Laboratory data

compound	formation enthalpy (lab-measured) [kJ/mol]
MgC2 (298 K)	87.864
GaTe (298 K)	-78
ZrB2 (P6/mmm, AlB2 type (C32))	-326.6
K2CrO4 (Pnma, orthorhombic, 298.15 K)	-1404